Laboratory data

compound	unit cell (experimental)
FeP4Si4 (triclinic)	a = 4.876 Å, b = 5.545 Å, c = 6.064 Å
Na3CaPSiO7 (clinophosinaite, natural, Koashva specimen)	a = 7.303 Å, b = 12.201 Å, c = 14.715 Å
Pt5P2 (Pt5P2 type)	a = 10.764 Å, b = 5.385 Å, c = 7.438 Å
Ni10P3Sn5 (T3, Ni10P3Sn5 type, triclinic)	b = 8.382 Å
CdSeO3 (orthorhombic, Pnma setting)	a = 6.277 Å, b = 8.085 Å, c = 5.294 Å
LiF (fcc, 298 K)	a = 4.026 Å
NpPt3 (P63/mmc, TiNi3 type)	a = 5.803 Å
GdFe11Ti (I4/mmm, ThMn12 type)	a = 8.548 Å, c = 4.799 Å
Ni0.970P0.014Sn0.017 (Fm-3m, fcc, Cu type, composition from microprobe)	a = 3.538 Å
Tl (Im-3m, bcc, 99.995% pure, 535 K)	a = 3.874 Å
Nb2N (P63/mmc, β, W2C type)	a = 3.056 Å, c = 4.996 Å
ZnTm2S4 (olivine type)	a = 13.301 Å
In2O3 (film, cubic, Mo-doped, 5 at.% Mo/In in solution, minor MoO3 phase present)	a = 10.124 Å
Na2SO4 (III)	a = 5.607 Å, b = 8.955 Å, c = 6.967 Å
Cu1.40S (spionkopite)	a = 22.962 Å, c = 41.429 Å
KBa2InAs3 (orthorhombic)	a = 10.129 Å, b = 25.208 Å, c = 13.884 Å